formula, source, electron mass [m_e]
CuGaS2 (I-42d), measured, 0.13
"InAs (Gamma valley, recommended value)", measured, 0.0227
"InP (band-edge, conduction band minimum at zone centre)", measured, 0.081
InAs (band edge), measured, 0.026
"GaAs (F-43m, zinc blende, transport (conductivity) effective mass, 298 K)", measured, 0.068
"RbI (polaron mass, at 5 K or lower, 5 K)", measured, 0.72
"PbTe (Fm-3m, cubic, transverse)", measured, 0.024
Nb2O5 (density-of-states), measured, 3
"PbTe (Fm-3m, halite, density-of-states)", measured, 0.21
HgSe, measured, 0.0265
"Cu2O (from hydrogen-like donor analysis, 4.2 K)", measured, 0.99
"GaN (P63mc, wurtzite, bare mass, corrected for polaron effect, recommended from several experiments)", measured, 0.2
"CsI (Pm-3m, CsCl type, band mass, not polaron mass)", measured, 0.42
NbO2, measured, 13
"GaSb (cubic, 4.2 K)", measured, 0.041
"Cd3(As0.5P0.5)2 (2e+18 carriers per cm³, density-of-states, at the Fermi level, not band bottom, 90 K)", measured, 0.051